Experiment gives Pt (cubic) a melting point of 1755 °C.
Experiment gives Ti5Si3 (congruent, assessed average) a melting point of 2125 °C.
Experiments find that Lu2O3 (Ia-3) has a melting point of 2450 °C.
Experiments find that WC has a melting point of 2720 °C.
Experiments find that SrSe3 (incongruent) has a melting point of 730 °C.
Experiments find that Pb2Te3O8 (congruent) has a melting point of 595 °C.
Experiments find that PbFCl (matlockite) has a melting point of 601 °C.
Experiment gives Na2Ga2SnS6 (congruent) a melting point of 775 °C.
Experiment gives Mn3O4 a melting point of 1540 °C.
Experiment gives H2SO4(H2O) (congruent) a melting point of 8.6 °C.
Experiment gives TaC a melting point of 3738 °C.
Experiments find that Al6Si2O13 (mullite, incongruent, peritectic decomposition) has a melting point of 1890 °C.
Experiments find that YF3 has a melting point of 1144 °C.
Experiments find that Cs2CdBr4 has a melting point of 469 °C.
Experiments find that CdBr2 (R-3m, rhombohedral) has a melting point of 568 °C.
Experiments find that BaI2 (orthorhombic) has a melting point of 711 °C.